Measured properties

| composition | standard entropy [J/(mol K)], measured |
|---|---|
| Se (α, 298 K) | 42 |
| Nd (298 K) | 71 |
| P (solid made of P4 molecules, 298 K) | 41 |
| (Co(NH3)5Cl)Cl2 (298 K) | 366 |
| ZnSO4(H2O)1 | 138 |
| BaF2 (Fm-3m, fluorite, 298 K) | 93 |
| Ni6P5 (298 K) | 276 |
| La (298 K) | 57 |
| IrO2 (tetragonal, 298 K) | 51 |
| Sn (white, 298 K) | 52 |
| CsAl(SO4)2(H2O)12 (298 K) | 686 |
| TlClO3 (298 K) | 169 |